Values from experiment

[lab-measured] TiO2 (P42/mnm, rutile, adiabatic, Hill average from single-crystal constants, 298 K): bulk modulus = 214 GPa
[lab-measured] Mn2SiO4 (adiabatic, isotropic average, 500 K): bulk modulus = 125 GPa
[lab-measured] RbBr (220 K): bulk modulus = 14 GPa
[lab-measured] SiO2 (amorphous, silica glass): bulk modulus = 37 GPa
[lab-measured] (Mg0.2Fe0.8)3Al2Si3O12 (Ia-3d, almandite-pyrope (garnet), isothermal, K' fixed at 4.0, 298 K): bulk modulus = 186 GPa
[lab-measured] MgGeO3 (perovskite): bulk modulus = 229 GPa
[lab-measured] MgSiO3 (low-pressure clinoenstatite, isothermal, 300 K): bulk modulus = 111 GPa
[lab-measured] Mn3Al2Si3O12 (powder, spessartine, isothermal): bulk modulus = 172 GPa
[lab-measured] ZnS (4-coordinate): bulk modulus = 75 GPa
[lab-measured] Fe3O4 (Fd-3m, powder, magnetite, isothermal, third-order Birch-Murnaghan, K' = 4.5): bulk modulus = 184 GPa
[lab-measured] Al2Ca: bulk modulus = 47 GPa
[lab-measured] Al2O3 (corundum, adiabatic, Voigt-Reuss-Hill average, 298 K): bulk modulus = 254 GPa
[lab-measured] Ni (isothermal): bulk modulus = 186 GPa
[lab-measured] W: bulk modulus = 310 GPa
[lab-measured] Pb (293 K): bulk modulus = 46 GPa